Experimental results

Task: give the experimental result for Fe0.936Cr0.064 (for Cr, 1073 to 1673 K).
Answer: activation energy of diffusion 237.4 kJ/mol

Task: give the experimental result for U (γ, chemical diffusion, up to solubility limit, for Fe, 1063 to 1273 K).
Answer: activation energy of diffusion 134 kJ/mol

Q: What activation energy of diffusion has been measured for Ti (for Nb, 1273 to 1873 K)?
A: 164.5 kJ/mol.

Q: What activation energy of diffusion has been measured for Co (paramagnetic range, for Zn, 1393 to 1573 K)?
A: 254.5 kJ/mol.

Task: give the experimental result for Cu (polycrystal, for Zn, 1163 to 1273 K).
Answer: activation energy of diffusion 198.8 kJ/mol

Task: give the experimental result for Fe (δ, for Ni, 1746 to 1767 K).
Answer: activation energy of diffusion 262 kJ/mol

Q: What activation energy of diffusion has been measured for CrMnFeCoNi (fcc, tracer diffusion, for Mn)?
A: 272 kJ/mol.

Task: give the experimental result for Sb (trigonal, for Sb, along c, 773 to 903 K).
Answer: activation energy of diffusion 201 kJ/mol